| compound | Poisson's ratio, experimental |
|---|---|
| UO2 (Fm-3m, fluorite) | 0.3 |
| Cd (polycrystal, hexagonal) | 0.3 |
| ReO3 (cubic, Hill average from single-crystal elastic constants, 293 K) | 0.23 |
| Al2O3 (ceramic, 99.9% Al2O3, 298 K) | 0.22 |